Task: give the experimental result for Te (P3121, hexagonal, X-ray density, 298 K).
Answer: density 6.2316 g/cm³

Task: give the experimental result for Mo (from specific gravity).
Answer: density 10.22 g/cm³

Q: What density has been measured for Ho (293 K)?
A: 8.803 g/cm³.

Q: What density has been measured for Tl2SnTe5 (I4/mcm, tetragonal)?
A: 7.4 g/cm³.